Task: give the experimental result for La0.7Ca0.25K0.05MnO3 (for Mn-O).
Answer: bond length 1.946 Å

Task: give the experimental result for Li6BeZrF12 (shorter of two distances, for Zr-F).
Answer: bond length 2.05 Å

Q: What bond length has been measured for Si (diamond, for Si-Si, 298 K)?
A: 2.353 Å.

Task: give the experimental result for PrBa2Cu3O7 (orthorhombic, Cu(1)-O(4) bond, for Cu-O).
Answer: bond length 1.9641 Å

Q: What bond length has been measured for FeCO3 (R-3c, siderite, for Fe-O)?
A: 2.1445 Å.

Task: give the experimental result for SrCr2O7 (P42/nmc, Cr(2), terminal O, for Cr-O).
Answer: bond length 1.58 Å

Task: give the experimental result for NiBr2(H2O)6 (monoclinic, for Ni-O).
Answer: bond length 2 Å

Q: What bond length has been measured for Al2SiO4F2 (Pnma, topaz, F partly replaced by OH, for Al-F)?
A: 1.802 Å.

Task: give the experimental result for SiO2 (amorphous, for Si-O).
Answer: bond length 1.59 Å

Q: What bond length has been measured for SeMnO3 (Pnma, powder, orthorhombic perovskite, average of short bonds, for Se-O, 298 K)?
A: 1.712 Å.

Q: What bond length has been measured for TiBr3 (for Ti-Br)?
A: 2.582 Å.

Q: What bond length has been measured for Ba2TeO (average, coordination number 5, for Ba-Te)?
A: 3.59 Å.